{"formula": "Mn3Ge2 (approximate; weakly ferrimagnetic, first-order transition near 150 K)", "source": "measured", "Curie temperature [K]": 300}
{"formula": "La0.5Ca0.5MnO3 (approximate, paramagnetic to ferromagnetic on cooling, antiferromagnetic at lower temperature)", "source": "measured", "Curie temperature [K]": 225}
{"formula": "MnFe0.86Co0.09P0.51Si0.45B0.04 (from heating curve in 1 T, first-order transition)", "source": "measured", "Curie temperature [K]": 304}
{"formula": "La0.7Ca0.3CoO3 (perovskite)", "source": "measured", "Curie temperature [K]": 170}
{"formula": "La0.3Eu0.2Ca0.3Sr0.2MnO3 (ceramic, perovskite)", "source": "measured", "Curie temperature [K]": 75}
{"formula": "La0.5Dy0.2Ba0.3MnO3 (perovskite, apparent transition, low saturation magnetization, ferromagnetic insulating state)", "source": "measured", "Curie temperature [K]": 180}
{"formula": "MnAs0.5Sb0.5 (P63/mmc, NiAs type)", "source": "measured", "Curie temperature [K]": 313}
{"formula": "CoS2 (Pa-3, pyrite)", "source": "measured", "Curie temperature [K]": 122}
{"formula": "Fe0.40Ni0.15Pt0.45 (P4/mmm, film, L1_0)", "source": "measured", "Curie temperature [K]": 650}
{"formula": "Y2Fe17N2.5", "source": "measured", "Curie temperature [K]": 694}
{"formula": "TiBe1.6Cu0.4", "source": "measured", "Curie temperature [K]": 18}
{"formula": "EuFe4P12 (Im-3, filled skutterudite, approximate value)", "source": "measured", "Curie temperature [K]": 100}